{"formula": "SnTa3 (Pm-3n, A15, high state of order)", "source": "experimental", "superconducting temperature [K]": 8.35}
{"formula": "OsW (tetragonal)", "source": "experimental", "superconducting temperature [K]": 4.4}
{"formula": "MoC (hexagonal)", "source": "experimental", "superconducting temperature [K]": 9.26}
{"formula": "Nb3Al (Pm-3n, β-W type)", "source": "experimental", "superconducting temperature [K]": 18.1}
{"formula": "YBa2Cu3O7 (film, zero-resistance temperature, thin film)", "source": "experimental", "superconducting temperature [K]": 84}
{"formula": "V3Ge (Pm-3n, A15, highest reported at stoichiometric composition)", "source": "experimental", "superconducting temperature [K]": 6}
{"formula": "Nb0.25Ti0.5Hf0.25 (Im-3m, polycrystal, bcc, cold-worked wire, quenched from 1100 C)", "source": "experimental", "superconducting temperature [K]": 6.9}
{"formula": "La4Bi3 (I-43d, anti-Th3P4 type)", "source": "experimental", "superconducting temperature [K]": 0.155}
{"formula": "SrPd2As2 (I4/mmm, ThCr2Si2 type, collapsed tetragonal)", "source": "experimental", "superconducting temperature [K]": 0.92}
{"formula": "YBa2Cu3O6.85 (film, epitaxial on SrTiO3(001), rapidly cooled, oxygen content from c parameter)", "source": "experimental", "superconducting temperature [K]": 90.5}
{"formula": "MoN (δ)", "source": "experimental", "superconducting temperature [K]": 12}
{"formula": "Ag0.438Hg0.562 (I-43m, D8_2)", "source": "experimental", "superconducting temperature [K]": 0.64}
{"formula": "Pr0.88LaCe0.12CuO4 (optimally doped, post-annealed in Ar at 970 C)", "source": "experimental", "superconducting temperature [K]": 24}
{"formula": "La1.8Sr0.2CuO4 (oxygen-deficient)", "source": "experimental", "superconducting temperature [K]": 37}
{"formula": "EuFe2(As0.7P0.3)2 (transition midpoint)", "source": "experimental", "superconducting temperature [K]": 10.5}
{"formula": "ReW (P42/mnm, D8_b)", "source": "experimental", "superconducting temperature [K]": 5.2}